Experimental results

compound	density (measured) [g/cm³]
Ca2FeB2Si2O10 (P21/c, homilite, natural mineral, Fe0.90Mn0.03, slight OH)	3.451
Ba0.995Ce0.005Ti0.99875O3 (P4mm, ceramic, tetragonal perovskite, X-ray density, conventionally sintered, 298 K)	6.027
B6As (R-3m, boron carbide type, rhombohedral, 300 K)	3.59
Mn43Ti43O14 (Fd-3m, Fe3W3C type (eta-carbide))	6.08
KF (cubic)	2.481
KSr2I5 (4% Eu-doped)	4.39
Na4CaAl12(PO4)8(OH)18(H2O)6 (wardite, natural crystal, Montebras)	2.87
NaClO3 (given as specific gravity)	2.5
Au0.687Ag0.313	16.5
HCl (cubic, 98.36 K)	1.48
CaMg(CO3)2 (trigonal, X-ray density, 298 K)	2.866
Al2O3 (R-3c, ceramic, corundum, 99.9% pure, 15-45 um grains)	3.99
AlCl3 (C2, monoclinic, 298 K)	2.44
Fe2O3 (γ, maghemite)	4.9
Mg1.8Fe0.2SiO4 (Imma, wadsleyite, anhydrous, at STP)	3.57
TlPbI3 (Cmcm)	6.6